Reported measurements

- Ba0.2Sr0.8PbO3 (perovskite, 680 K): thermal conductivity (experimental) 1.8 W/(m K)
- MgO (periclase, 1273 K): thermal conductivity (experimental) 5.82 W/(m K)
- Si3N4 (ceramic, pressureless sintered, 293 K): thermal conductivity (experimental) 30.1 W/(m K)
- Pb (273 to 373 K): thermal conductivity (experimental) 33 W/(m K)
- Fe1.9Ir0.1V0.8Ti0.2Al (Heusler, total): thermal conductivity (experimental) 7 W/(m K)
- ThC2 (673 K): thermal conductivity (experimental) 20.5 W/(m K)
- SiO2 (amorphous, 600 K): thermal conductivity (experimental) 1.87 W/(m K)
- Zn (673 K): thermal conductivity (experimental) 102 W/(m K)